## YBa2(Cu0.99Ni0.01)4O8 (ceramic, 124 phase, zero resistance, nominal composition)
Measured results
superconducting temperature: 71.5 K

## HoMo6S8 (Chevrel, upper transition of re-entrant superconductor)
Measured results
superconducting temperature: 1.2 K

## CeRhIn5 (approximate, ambient pressure, bulk or filamentary nature disputed)
Measured results
superconducting temperature: 0.09 K

## UBe13
Measured results
superconducting temperature: 0.8 K

## YBa2Cu3O7 (film, transition midpoint, 0.5 um film on SrTiO3)
Measured results
superconducting temperature: 90.9 K

## Bi2Sr2CaCu2O8 (film, slightly underdoped, approximate)
Measured results
superconducting temperature: 80 K

## CeCu2Si2 (approximate)
Measured results
superconducting temperature: 0.6 K

## Mo4Re2Te8 (Chevrel phase)
Measured results
superconducting temperature: 3.5 K

## GdBa2Cu3O7 (film, zero resistance, c-axis oriented film on YSZ-buffered sapphire)
Measured results
superconducting temperature: 92.5 K

## Nb3Ge (onset of broad transition, quenched from melt)
Measured results
superconducting temperature: 17 K

## La1.8Sr0.2CuO4 (I4/mmm, K2NiF4 type, oxygen content 4-y, not determined)
Measured results
superconducting temperature: 39 K

## YBa2Cu3O6.58 (Pmmm, orthorhombic)
Measured results
superconducting temperature: 56 K

## (Li0.8Fe0.2)OHFeSe (approximate)
Measured results
superconducting temperature: 40 K

## InNb3 (Pm-3n, A15, high-pressure phase)
Measured results
superconducting temperature: 9.2 K

## Nd1.85Ce0.15CuO4 (polycrystal, annealed 42 h in N2, onset of resistivity drop)
Measured results
superconducting temperature: 20 K

## Mo
Measured results
superconducting temperature: 0.91 K

## Sn1.2Mo6.4S8 (Chevrel)
Measured results
superconducting temperature: 14.2 K

## Nb0.9Cr0.1 (arc-melted)
Measured results
superconducting temperature: 4.5 K

## Y0.2Dy0.8Ba2Cu3O7 (ceramic, approximate onset, oxygen content 7-delta not determined)
Measured results
superconducting temperature: 90 K

## Ti70Nb15Si15 (amorphous)
Measured results
superconducting temperature: 4.6 K

## Tl2Ba2Ca2Cu3O10 (perovskite layers)
Measured results
superconducting temperature: 128 K

## Ti0.506Zr0.494 (α^m (martensitic hcp), martensitic structure)
Measured results
superconducting temperature: 1.22 K

## NbN (Fm-3m, film, B1, sputtered film)
Measured results
superconducting temperature: 16 K

## Al (natural isotopic composition)
Measured results
superconducting temperature: 1.197 K